Measured properties

Experiments find that Zr0.8Nb0.2 (Im-3m, bcc, 300 K) has an elastic constant C44 of 32.6 GPa.
Experiment gives MnO (manganosite, 298 K) an elastic constant C44 of 78.1 GPa.